GaAs (typical approximate value) by measurement -> refractive index 3.5
Au (at 632.8 nm) by measurement -> refractive index 0.2
BaTiO3 (at 589 nm, orthorhombic, least principal value) by measurement -> refractive index 2.4
TiO2 (Pbca, at 589 nm, brookite, middle principal value) by measurement -> refractive index 2.6
RbH2PO4 (at 1000 nm, tetragonal, in the basal plane) by measurement -> refractive index 1.5
CaO (at 589 nm, made by fusion) by measurement -> refractive index 1.8
TiO2 (P42/mnm, at 750 nm, rutile, in the basal plane) by measurement -> refractive index 2.5
K (at 605 nm, bulk, measured behind glass) by measurement -> refractive index 0.066